Reported measurements

[experimental] SnI2 (monoclinic, 298 K): density = 5285 kg/m³
[experimental] O3 (solid, solid ozone at saturation, 77.4 K): density = 1728 kg/m³
[experimental] MgSiO3 (enstatite (orthorhombic)): density = 3200 kg/m³
[experimental] VN (cubic): density = 6080 kg/m³
[experimental] Ar (solid, solid at low temperature): density = 1656 kg/m³
[experimental] Os (600 K): density = 22390 kg/m³
[experimental] H2O (P63/mmc, ice Ih, 253.15 K): density = 919.6 kg/m³
[experimental] Na2CO3(H2O)10: density = 1447 kg/m³
[experimental] Al (polycrystal, 1199 high-purity grade, O temper): density = 2700 kg/m³
[experimental] Li2SO4(H2O) (monoclinic, class 2, 298 K): density = 2052 kg/m³
[experimental] SiO2 (quartz, trigonal): density = 2648 kg/m³
[experimental] Sm(OH)3 (P63/m, hexagonal): density = 5210 kg/m³